Measured properties

[measured] Rb2Pt(CN)4(FHF)0.4 (conductivity, parallel to Pt chains): resistivity = 435 μΩ cm
[measured] Rb (polycrystal, 78.2 K): resistivity = 2.2 μΩ cm
[measured] Mn2Al3 (298 K): resistivity = 500 μΩ cm
[measured] TaB2 (P6/mmm, AlB2 type): resistivity = 33 μΩ cm
[measured] Fe: resistivity = 9.06 μΩ cm
[measured] NbB (orthorhombic, electron-beam melted and zone-refined): resistivity = 9.72 μΩ cm
[measured] Fe (293 K): resistivity = 9.81 μΩ cm
[measured] TiN (film, ion-plated hard coating): resistivity = 60 μΩ cm
[measured] Ti (hexagonal, ideal (bulk) value): resistivity = 42 μΩ cm
[measured] Fe0.894Cr0.100Mo0.006 (polycrystal, bcc, normalized at 1310 K, 300 K): resistivity = 39.17 μΩ cm
[measured] WSi2 (film): resistivity = 30 μΩ cm
[measured] Tl (printed as electrical conductivity, 293 K): resistivity = 16 μΩ cm
[measured] Al (Fm-3m, α-Al, fcc): resistivity = 2.5 μΩ cm
[measured] CoFeNiCrPd (fcc, 300 K): resistivity = 134 μΩ cm
[measured] Nb (1800 K): resistivity = 65 μΩ cm
[measured] Cu0.480Ni0.520 (300 K): resistivity = 50.01 μΩ cm
[measured] Cu (0% cold work, from relative conductivity): resistivity = 1.67 μΩ cm
[measured] Cu0.805Zn0.195 (80 wt% Cu, 300 K): resistivity = 5.26 μΩ cm
[measured] Na0.082Pb0.918 (573 K): resistivity = 81.3 μΩ cm
[measured] Be (commercially pure metal, 293 K): resistivity = 3.3 μΩ cm
[measured] Sn (293 K): resistivity = 11 μΩ cm
[measured] Fe (ingot iron, 99+% purity): resistivity = 11 μΩ cm
[measured] Ce (γ (fcc), 298 K): resistivity = 74.4 μΩ cm
[measured] Al (fcc, 293 K): resistivity = 2.74 μΩ cm
[measured] Ni4Mo (polycrystal, fcc, short-range ordered, short-range ordered, cooled at 60 C/min from 1300 C, 298 K): resistivity = 144 μΩ cm
[measured] MoSi2 (film, approximate value): resistivity = 100 μΩ cm
[measured] Er (polycrystal, residual resistivity subtracted, 150 K): resistivity = 52 μΩ cm
[measured] Cu0.893Ni0.107 (90 wt% Cu, 350 K): resistivity = 14.4 μΩ cm
[measured] Ag (800 K): resistivity = 4.91 μΩ cm
[measured] Cu (fcc, 80 K): resistivity = 0.215 μΩ cm
[measured] Fe (bcc): resistivity = 9.8 μΩ cm
[measured] Cd (hcp): resistivity = 7.4 μΩ cm